Measured properties

- ZnS (P63mc, wurtzite, 300 K): band gap (measured) 3.91 eV